## Mg2Si (300 K)
Experimental results
hole mobility: 65 cm²/(V s)

## GaN (film, 1e+18 carriers per cm³, Mg-doped, about 1e20 cm-3 Mg, epitaxial, 300 K)
Experimental results
hole mobility: 10 cm²/(V s)

## RhAs3 (Im-3, skutterudite, approximate, 298 K)
Experimental results
hole mobility: 3000 cm²/(V s)

## PbSe (p-type, 300 K)
Experimental results
hole mobility: 1000 cm²/(V s)

## Mg2Ge (300 K)
Experimental results
hole mobility: 106 cm²/(V s)

## Si (2e+18 carriers per cm³, p-type, Ga-doped)
Experimental results
hole mobility: 100 cm²/(V s)

## Ge (light holes, 300 K)
Experimental results
hole mobility: 14000 cm²/(V s)

## LaOCuS (P4/nmm, ZrCuSiAs type)
Experimental results
hole mobility: 0.5 cm²/(V s)

## Sn (Fd-3m, gray tin, 293 K)
Experimental results
hole mobility: 1000 cm²/(V s)

## Si (77 K)
Experimental results
hole mobility: 6000 cm²/(V s)

## InAs (F-43m, zincblende, 300 K)
Experimental results
hole mobility: 450 cm²/(V s)

## Sb2Te3 (film, 1.7e+19 carriers per cm³, 67 nm thick film, 43.1 nm grains, Hall, 298 K)
Experimental results
hole mobility: 229 cm²/(V s)

## InTe (I4/mcm, tetragonal)
Experimental results
hole mobility: 150 cm²/(V s)

## SiC (P63mc, 1e+18 carriers per cm³, 6H, approximate value)
Experimental results
hole mobility: 18 cm²/(V s)

## SiC (F-43m, film, 3.6e+17 carriers per cm³, 3C, p-type, TMA-doped, Si substrate removed, Hall)
Experimental results
hole mobility: 22.6 cm²/(V s)

## GaP (low-field)
Experimental results
hole mobility: 100 cm²/(V s)

## AlSb (p-type, hole density about 1e16 cm-3 at 300 K, Hall, 77 K)
Experimental results
hole mobility: 2000 cm²/(V s)

## GaSb (F-43m, 77 K)
Experimental results
hole mobility: 3600 cm²/(V s)

## C (Fd-3m, film, 2e+20 carriers per cm³, diamond, B-doped polycrystalline CVD film, Hall)
Experimental results
hole mobility: 0.28 cm²/(V s)

## CoO (activated, 0.3 eV, drift, 1620 K)
Experimental results
hole mobility: 0.4 cm²/(V s)

## MgO
Experimental results
hole mobility: 2 cm²/(V s)

## CoO (Hall, 1413 K)
Experimental results
hole mobility: 0.06 cm²/(V s)

## CuGaSe2 (I-42d, film, chalcopyrite, epitaxial film, highest reported)
Experimental results
hole mobility: 250 cm²/(V s)

## Cu2S (4.4e+18 carriers per cm³, p-type, 0.15% S deficit, 300 K)
Experimental results
hole mobility: 9 cm²/(V s)

## PbS (maximum value, Hall, 300 K)
Experimental results
hole mobility: 620 cm²/(V s)

## C (Fd-3m, diamond, high-purity natural type IIa, drift, 298 K)
Experimental results
hole mobility: 2100 cm²/(V s)

## InSb (F-43m, sphalerite, 298 K)
Experimental results
hole mobility: 750 cm²/(V s)

## AlN (P63mc, wurtzite, intrinsic, 300 K)
Experimental results
hole mobility: 14 cm²/(V s)

## CeFe4Sb12 (Im-3, 5.5e+21 carriers per cm³, filled skutterudite, p-type, 298 K)
Experimental results
hole mobility: 1.5 cm²/(V s)

## Hg0.6952Cd0.3048Te (film, p-type, As-doped, LPE layer, 77.2 K)
Experimental results
hole mobility: 248 cm²/(V s)

## C (monolayer, 6.2e+20 carriers per cm³, graphene, p-type, CVD-grown, transferred film, in the basal plane, Hall, 300 K)
Experimental results
hole mobility: 675.1 cm²/(V s)

## AlN (P63mc, wurtzite, p-type, doped with Al2OC, flagged as uncertain by authors, 290 K)
Experimental results
hole mobility: 14 cm²/(V s)